Reported measurements

According to lab measurements, Al (293 K) has a bulk modulus of 75 GPa.